Measured properties

## Al (Fm-3m, fcc, 293 K)
Experimental results
heat capacity: 25.08 J/(mol K)

## Cd (hcp)
Experimental results
heat capacity: 26.3 J/(mol K)

## Co(OH)2 (precipitated)
Experimental results
heat capacity: 97.064 J/(mol K)

## Na2O (Fm-3m, C1 type, 298 K)
Experimental results
heat capacity: 68.2 J/(mol K)

## Y3Al5O12 (Ia-3d, garnet, 300 K)
Experimental results
heat capacity: 372 J/(mol K)

## Ti (273 to 373 K)
Experimental results
heat capacity: 25.4 J/(mol K)

## W (293 K)
Experimental results
heat capacity: 24.86 J/(mol K)

## TaN (298.15 K)
Experimental results
heat capacity: 42.7 J/(mol K)